Reported measurements

formula, source, ordered moment [μB]
"Fe3Si (Fm-3m, DO3, B site, for Fe)", experimental, 2.2
"CrAs (Pnma, MnP type, double helical order, for Cr)", experimental, 1.7